Reported measurements

[measured] Sn (I41/amd, white, 298 K): standard entropy = 51 J/(mol K)
[measured] Fe3C (α, 298 K): standard entropy = 105 J/(mol K)
[measured] Mn (298 K): standard entropy = 32 J/(mol K)
[measured] Th (298 K): standard entropy = 54 J/(mol K)
[measured] Ag2Te (298 K): standard entropy = 155 J/(mol K)
[measured] CaSiO3 (pseudowollastonite, 298 K): standard entropy = 85 J/(mol K)
[measured] MnO2 (pyrolusite, β): standard entropy = 53 J/(mol K)
[measured] HgS (hexagonal, 298 K): standard entropy = 82 J/(mol K)
[measured] Li (298 K): standard entropy = 28 J/(mol K)
[measured] NH4HSe (derived from reaction data, 298.15 K): standard entropy = 103 J/(mol K)
[measured] ZnO (hexagonal, 298 K): standard entropy = 44 J/(mol K)
[measured] Nb (bcc, 298 K): standard entropy = 36 J/(mol K)
[measured] (Co(NH3)5NO2)(NO3)2 (298.15 K): standard entropy = 350 J/(mol K)
[measured] Na5P3O10: standard entropy = 382 J/(mol K)
[measured] Co (P63/mmc, ε (hcp), 298 K): standard entropy = 30 J/(mol K)
[measured] S (298 K): standard entropy = 33 J/(mol K)